Task: give the experimental result for CdPr2Se4 (I-43d, Th3P4 type).
Answer: density 6.67 g/cm³

Q: What density has been measured for NaDy(SO4)2(H2O) (298 K)?
A: 3.78 g/cm³.

Task: give the experimental result for CuCN (298 K).
Answer: density 2.9 g/cm³

Task: give the experimental result for Mn2P2O7 (monoclinic, 298 K).
Answer: density 3.707 g/cm³

Q: What density has been measured for MgHPO4(H2O)3 (newberyite, artificial crystal)?
A: 2.123 g/cm³.

Q: What density has been measured for HfBr4 (Pa-3, cubic)?
A: 4.9 g/cm³.

Q: What density has been measured for SiO2 (quartz, amethyst, from specific gravity)?
A: 2.65 g/cm³.

Q: What density has been measured for BN (amorphous)?
A: 2.28 g/cm³.

Task: give the experimental result for KAlSi3O8 (triclinic).
Answer: density 2.56 g/cm³

Task: give the experimental result for Ni0.972V0.028 (polycrystal, 293 K).
Answer: density 8.89 g/cm³

Task: give the experimental result for PdAs2 (Pa-3, pyrite, 298 K).
Answer: density 7.935 g/cm³

Task: give the experimental result for MgO (whisker).
Answer: density 3.6 g/cm³

Q: What density has been measured for Rb (bcc)?
A: 1.5 g/cm³.

Q: What density has been measured for MoGe2 (I4/mmm, β, MoSi2 type)?
A: 8.91 g/cm³.

Q: What density has been measured for As40S60 (amorphous)?
A: 3.2 g/cm³.

Task: give the experimental result for ErCl3(H2O)6.
Answer: density 2.604 g/cm³